Reported measurements

Au (film, soft gold contact finish, 25 g load) was studied experimentally, and its Knoop hardness equals 90 kgf/mm².

As measured, NbC (cubic, 1373 K) is found to have a Knoop hardness of 480 kgf/mm².

As measured, Fe3C (cementite) is found to have a Knoop hardness of 1720 kgf/mm².

As measured, TlBr is found to have a Knoop hardness of 12 kgf/mm².

As measured, C (Fd-3m, film, diamond, CVD polycrystalline, 100 g load) is found to have a Knoop hardness of 7000 kgf/mm².

ThO2 (500 g load) was studied experimentally, and its Knoop hardness equals 640 kgf/mm².

As measured, KCl (200 g load) is found to have a Knoop hardness of 7.2 kgf/mm².

As measured, C (Fd-3m, (001) face, diamond, along [110]) is found to have a Knoop hardness of 6900 kgf/mm².

Ni (film, electroplated bright nickel test block, 25 gf load) was studied experimentally, and its Knoop hardness equals 655.8 kgf/mm².

AlP (zincblende, 300 K) was studied experimentally, and its Knoop hardness equals 500 kgf/mm².

As measured, Ge (Fd-3m) is found to have a Knoop hardness of 850 kgf/mm².

As measured, NbB2 (hexagonal) is found to have a Knoop hardness of 2600 kgf/mm².

Al2O3 (corundum) was studied experimentally, and its Knoop hardness equals 2020 kgf/mm².

MgO (ceramic, Irtran-5, pressure-sintered) was studied experimentally, and its Knoop hardness equals 640 kgf/mm².

As measured, SiO2 is found to have a Knoop hardness of 741 kgf/mm².

BN (hexagonal) was studied experimentally, and its Knoop hardness equals 11 kgf/mm².

As measured, VB2 (P6/mmm, AlB2 type, 30 g load) is found to have a Knoop hardness of 2077 kgf/mm².